Laboratory data

Task: give the experimental result for AgCl (cubic).
Answer: melting point 457 °C

Task: give the experimental result for CaO (cubic).
Answer: melting point 2898 °C

Task: give the experimental result for PtP2 (approximate).
Answer: melting point 1500 °C

Task: give the experimental result for Hg(ReO4)2.
Answer: melting point 431 °C